Laboratory data

formula & method & band gap [eV] \\
\hline
Cu3SbSe4 (from electrical measurements, electrical measurements) & experiment & 0.4 \\
B (R-3m, β-rhombohedral, indirect interband, E perpendicular to c, extrapolated to 0 K, in the basal plane, 0 K) & experiment & 1.5 \\
GaN (2H, direct) & experiment & 3.4 \\
ReSi2 (film, indirect, optical measurements) & experiment & 0.1 \\
V6O13 (insulating phase, approximate, angle-integrated photoemission gap, soft X-ray photoemission, 100 K) & experiment & 0.1 \\
GaAs (direct, 300 K) & experiment & 1.4 \\
Al2O3 (film) & experiment & 6.7 \\
SnO2 (P42/mnm, rutile, approximate value, 0 K) & experiment & 3.7 \\
CuIn0.76Ga0.24Se2 (film, solar cell absorber, nominal Ga/(In+Ga), Cu-poor) & experiment & 1.2 \\
CdSe (hexagonal, point group 6mm, direct, 298 K) & experiment & 1.8 \\
K3Sb (cubic, p-type) & experiment & 1.4 \\
CdTe (direct, Gamma6-Gamma8 at k=0) & experiment & 1.6 \\
Cu2ZnSnSe4 (direct, approximate) & experiment & 0.9 \\
CaSe (Fm-3m, NaCl structure, indirect, X-Gamma, 2 K) & experiment & 3.9 \\
Sr3MnSn2S8 (cubic) & experiment & 3.0 \\
Cu2O (cubic, direct, parity-forbidden; at liquid helium temperature, 4.2 K) & experiment & 2.2 \\
NaTaO3 (Pnma, orthorhombic perovskite) & experiment & 4.0 \\
B (300 K) & experiment & 1.5 \\
HfO2 (approximate value) & experiment & 5.8 \\
In(OH)3 (film, chemical bath deposited buffer layer) & experiment & 5.1 \\
GaP (F-43m, sphalerite, 298 K) & experiment & 2.2 \\
Ag2O & experiment & 1.5 \\
Rb8Cd4(Se2)2(PSe4)4 (tetragonal) & experiment & 2.6 \\
CuHgSCl (orthorhombic, 298 K) & experiment & 1.5 \\
InSb (cubic, 298 K) & experiment & 0.2 \\
Zn0.7Mn0.3O (film) & experiment & 4.2 \\
La2Se3 & experiment & 2.3 \\
ZnSe (F-43m, zincblende, 298 K) & experiment & 2.7 \\
MgY2S4 (monoclinic) & experiment & 2.4 \\
InAs (direct (Γ), extrapolated to 0 K, 0 K) & experiment & 0.4 \\
InAs (F-43m, zincblende, direct, 298 K) & experiment & 0.4 \\
La3NbO7 (powder) & experiment & 3.9 \\